Reported measurements

Experiments find that GaAs (film, 2e+16 carriers per cm³, n-type epitaxial layer, unintentionally doped, Hall, 298 K) has an electron mobility of 4600 cm²/(V s).
Experiment gives GaAs (film, 1.9e+14 carriers per cm³, n-type MOVPE epilayer, undoped, 77 K) an electron mobility of 99000 cm²/(V s).
Experiment gives GaAs (F-43m, sphalerite, 298 K) an electron mobility of 8800 cm²/(V s).
Experiment gives In0.72Ga0.28As0.60P0.40 (film, 3.7e+17 carriers per cm³, Ge-doped n-type LPE layer, nominal composition, Hall, 300 K) an electron mobility of 1480 cm²/(V s).
Experiment gives TlBr (Pm-3m, CsCl type) an electron mobility of 30 cm²/(V s).
Experiments find that CsPbBr3 has an electron mobility of 12 cm²/(V s).
Experiments find that Al0.75Ga0.25As0.06Sb0.94 (film, 3.4e+15 carriers per cm³, n-type, Te-doped, MBE, Hall, 77 K) has an electron mobility of 6 cm²/(V s).
Experiments find that GaAs (film, undoped MO-VPE layer, fractionally distilled source, maximum value, 77 K) has an electron mobility of 125000 cm²/(V s).
Experiment gives ZnO (8e+13 carriers per cm³, hydrothermally grown, undoped, wafer average) an electron mobility of 200 cm²/(V s).
Experiments find that InP (2.9e+16 carriers per cm³, n-type, starting material, 293 K) has an electron mobility of 1570 cm²/(V s).
Experiments find that SiC (P63mc, 6H, low-field, n-type, doping 1e17 cm-3) has an electron mobility of 340 cm²/(V s).
Experiment gives GaAs (2.4e+16 carriers per cm³, n-type, undoped, melt-grown, as received, Hall, 300 K) an electron mobility of 3780 cm²/(V s).